composition	unit cell (measured)
Cu3TmSe3 (trigonal, Cu2Gd2/3Se2 type)	a = 4.021 Å, c = 6.551 Å
Sr10(PO4)5.5(BO4)0.5(BO2) (apatite derivative)	a = 9.797 Å, c = 7.306 Å
MnDy4Se7 (monoclinic, MnDy4S7 type)	a = 13.19 Å, b = 3.95 Å, c = 11.99 Å
PbBi2S4 (galenobismutite, orthorhombic)	a = 11.815 Å